Measured properties

Researchers measured H2O (ice I) and found that its static permittivity is 99.

When LiH3(SeO3)2 (along b, 298 K) is measured, the static permittivity is 13.